Laboratory data

| composition | density [g/cm³], measured |
|---|---|
| Sb2O3 (Fd-3m, senarmontite, calculated from unit cell) | 5.583 |
| MgO (periclase, 298 K) | 3.575 |
| CdTm2S4 (Fd-3m, spinel) | 5.63 |
| Ta2AlC | 11.82 |
| KBF4 (avogadrite) | 2.5 |
| Sm2PbSe4 (α, cubic, experimental, not X-ray density) | 7.75 |
| CoAs2 | 7.4 |
| Ba0.9Sr0.1Fe2O4 (Cmc21, orthorhombic, X-ray density) | 4.738 |
| P4S7 (monoclinic, 290 K) | 2.19 |
| Cs (291 K) | 1.892 |
| Cs2S (Pnma) | 4.19 |
| PH4I (298 K) | 2.818 |